Experimental results

composition, source, melting point [°C]
Cs2WO4, lab-measured, 962
NiCl2 (sublimes below melting at 1 atm), lab-measured, 1001